{"formula": "HAl(UO2)4(PO4)4(H2O)16 (sabugalite)", "source": "experimental", "unit cell": "a = 19.426 Å, b = 9.843 Å, c = 9.85 Å"}